Measurements on Hf0.88Ca0.12O1.88 (ceramic, 12 mol% CaO, in Ar, for O, 1073 to 2273 K) yield an activation energy of ionic conduction of 31 kcal/mol.
By experiment, one obtains for KAl11O17 (P63/mmc, β-alumina, for K, 203 to 1093 K) an activation energy of ionic conduction of 6.78 kcal/mol.
Measurements on LiAl11O17 (β-alumina, high-temperature region, for Li, in the basal plane) yield an activation energy of ionic conduction of 8.54 kcal/mol.
By experiment, one obtains for KAg4I4CN (for Ag) an activation energy of ionic conduction of 1.94 kcal/mol.
Measurements on Zr0.85Ca0.15O1.85 (Fm-3m, ceramic, fluorite, for O, 973 to 1998 K) yield an activation energy of ionic conduction of 29 kcal/mol.
Measurements on CsCl (CsCl type) yield an activation energy of ionic conduction of 24 kcal/mol.
Measurements on Y0.97Ca0.03O1.485 (ceramic, 3 mol% CaO, oxygen pressure 1e-15 atm, for O, 973 to 1373 K) yield an activation energy of ionic conduction of 33 kcal/mol.
Measurements on LiAl11O17 (P63/mmc, β-alumina, for Li, 453 to 1073 K) yield an activation energy of ionic conduction of 8.55 kcal/mol.
By experiment, one obtains for AgCl (extrinsic, low-temperature region, CdCl2-doped) an activation energy of ionic conduction of 6.5 kcal/mol.
Measurements on Zr0.854Nd0.292O2.146 (ceramic, in Ar, for O, 973 to 1673 K) yield an activation energy of ionic conduction of 26 kcal/mol.
Measurements on CsCl (CsCl type, intrinsic) yield an activation energy of ionic conduction of 24 kcal/mol.
Measurements on ZrNa0.8H1.2(PO4)2 (α, partly exchanged sodium form, interlayer spacing 7.2 A) yield an activation energy of ionic conduction of 17.1 kcal/mol.
Measurements on (NH4)2SO4 (for H, along b) yield an activation energy of ionic conduction of 17.5 kcal/mol.
By experiment, one obtains for AgAl11O17 (β-alumina, for Ag) an activation energy of ionic conduction of 3.94 kcal/mol.
Measurements on Zr0.9Sm0.2O2.1 (ZrO2 + 10 mol% Sm2O3, for O) yield an activation energy of ionic conduction of 22 kcal/mol.